Reported measurements

composition	microindentation hardness (lab-measured) [kgf/mm²]
Cr2N (load 50 g)	1571
TaB2 (50 g load, 293 K)	2200
Ce3Si2	460
Ta2Si (I4/mcm, C16, 100 g load)	1500
Cu3Au (disordered, just above ordering temperature, 20 g load, 30 s dwell, 673 K)	85.6
CrB2 (hexagonal)	1800
ThSi2	1120
Ge	780